Values from experiment

## UO2(OH)2 (γ)
Experimental results
monoclinic angle β: 112.71 °

## BaGa2Si2O8 (feldspar (celsian-like))
Experimental results
monoclinic angle β: 115 °

## BiVO4 (clinobisvanite, I2/a setting)
Experimental results
monoclinic angle β: 90.43 °

## Pb2SiS4 (monoclinic)
Experimental results
monoclinic angle β: 108.81 °

## PBH3(NH2)3
Experimental results
monoclinic angle β: 100.3 °

## Al13Co4 (τ4, monoclinic, approximate)
Experimental results
monoclinic angle β: 108 °

## Al2Si4O10(OH)2 (pyrophyllite, 2M1 mica type, monoclinic)
Experimental results
monoclinic angle β: 99.92 °

## CuSO4(H2O)3 (bonattite)
Experimental results
monoclinic angle β: 97 °

## (NH4)2Zn(SO4)2(H2O)6 (H4_4 ((NH4)2Mg(SO4)2(H2O)6 type))
Experimental results
monoclinic angle β: 106.9 °

## Pb9Sb8S21 (semseyite)
Experimental results
monoclinic angle β: 105.82 °

## Na3AlF6 (cryolite, monoclinic)
Experimental results
monoclinic angle β: 90.18 °

## (NH4)4NaP3O10(H2O)4
Experimental results
monoclinic angle β: 105.19 °

## NiSe1.275 (powder, monoclinic, distorted NiAs type, 293 K)
Experimental results
monoclinic angle β: 90.63 °

## Fe2TiO5 (pseudobrookite, monoclinic)
Experimental results
monoclinic angle β: 116.2 °

## KLi2AlSi4O10F2 (polylithionite-1M)
Experimental results
monoclinic angle β: 100.4 °

## Fe7Si8O22(OH)2 (grunerite, tremolite type)
Experimental results
monoclinic angle β: 101.77 °

## KGd(WO4)2 (wolframite type)
Experimental results
monoclinic angle β: 130.8 °

## CaScAlSiO6 (powder, clinopyroxene, doped with 0.08 Tb3+ and 0.01 Sm3+ per formula unit)
Experimental results
monoclinic angle β: 105.85 °

## Ca2Al(OH)6Cl(H2O)2 (Friedel's salt)
Experimental results
monoclinic angle β: 104.53 °

## Rb4Cu5Cl9
Experimental results
monoclinic angle β: 106.59 °

## K2Zn(SO4)2(H2O)6 (Tutton's salt)
Experimental results
monoclinic angle β: 104.79 °

## Tl2Ge2S5 (monoclinic)
Experimental results
monoclinic angle β: 106.98 °

## PrP5O14 (type I)
Experimental results
monoclinic angle β: 90.42 °

## Na3B3O4(OH)4 (293 K)
Experimental results
monoclinic angle β: 98.161 °